composition, source, formation enthalpy [kJ/mol]
"SrHfO3 (monoclinic, 298 K)", experimental, -1780
KMgCl3(H2O)6 (orthorhombic), experimental, -2940
Na2O (298 K), experimental, -415
"CaO (Fm-3m, lime, 298.15 K)", experimental, -635
"Al2Si4O10(OH)2 (pyrophyllite, 298 K)", experimental, -5640
"K2S4O6 (Cc, monoclinic, 298 K)", experimental, -1640
PuO1.61 (298 K), experimental, -884
"HgS (black, 298 K)", experimental, -54
"Al2TiO5 (rhomb, 298 K)", experimental, -2610
Co0.84Se (298 K), experimental, -55
Ta2C (298.15 K), experimental, -210
"Ce3S4 (cubic, 298 K)", experimental, -1650